Reported measurements

Experiments find that Ni (polycrystal, conductivity, >99% pure, annealed, 298 K) has a resistivity of 8.47 μΩ cm.
Experiments find that Ti (ideal, residual resistivity subtracted, 250 K) has a resistivity of 34.8 μΩ cm.
Experiments find that Zn (80 K) has a resistivity of 1.15 μΩ cm.
Experiments find that Co (film, electrodeposited from sulfate solution, 293 K) has a resistivity of 8.7 μΩ cm.
Experiments find that Sn (wrought metal, 293 K) has a resistivity of 11 μΩ cm.
Experiments find that Au (99.999+% pure, 293 K) has a resistivity of 2.35 μΩ cm.
Experiment gives Cu0.626Pd0.374 (50 wt% Cu, 273 K) a resistivity of 27.62 μΩ cm.
Experiment gives Ti (bulk) a resistivity of 47.5 μΩ cm.
Experiment gives Ti (approximate, 293 K) a resistivity of 47 μΩ cm.
Experiment gives Os (along c, 600 K) a resistivity of 17.2 μΩ cm.
Experiments find that Cu (293 K) has a resistivity of 1.78 μΩ cm.
Experiment gives Fe (DC conductivity, 298 K) a resistivity of 10 μΩ cm.